composition	elastic constant C44 (experimental) [GPa]
MgSiO3 (enstatite (orthorhombic pyroxene), 298 K)	77.6
V0.825Cr0.175 (Im-3m, bcc, 300 K)	44